Reported measurements

| formula | density [g/cm³], measured |
|---|---|
| ZnSb (300 K) | 6.3 |
| Ni0.776Fe0.224 (78.5 wt% Ni, quenched from 600 C) | 8.6 |
| Mg(OH)2 (P-3m1, brucite, specific gravity) | 2.4 |
| Ca2Mg5Si8O22(OH)2 (C2/m, tremolite, 298 K) | 3 |
| Pb0.88La0.12(Zr0.4Ti0.6)0.97O3 (ceramic) | 7.7 |
| Cu2ZnSnS4 (kesterite) | 4.6 |
| Fe0.94Si0.06 (cubic, 298 K) | 7.7 |
| P (cubic) | 1.8 |
| PdIn1.26Sb0.74 (τ1, tetragonal, calculated from X-ray cell) | 9 |
| WC (ceramic, hexagonal) | 16 |
| NH4BrO3 (solid, 293 K) | 2.7 |
| HgIn2Te4 (defect chalcopyrite, structure assignment uncertain) | 6.3 |
| Na2CuB3P2O11(OH)(H2O)0.67 (hexagonal, calculated from X-ray cell) | 2.9 |
| Pb5(AsO4)3Cl (P21/c, mimetite-M (clinomimetite), monoclinic) | 7.4 |
| BeSO4(H2O)4 (283 K) | 1.7 |
| Mg3(BO3)2 (Pnnm, kotoite) | 3.1 |
| NH4ClO4 (solid, theoretical maximum density) | 1.9 |
| ThN (Fm-3m, NaCl-type, X-ray density, 298 K) | 12 |
| Fe0.94Si0.06 (cubic, 298 K) | 7.7 |
| Ag8SnSe6 (orthorhombic, calculated from lattice parameters) | 7.1 |
| K2Ca(CO3)2 (fairchildite) | 2.5 |
| Se (amorphous, vitreous) | 4.3 |
| Fe2O3 (maghemite (γ), cubic defect spinel, 298 K) | 4.9 |
| Cr2O3 (R-3c, eskolaite, X-ray density from cell volume) | 5.2 |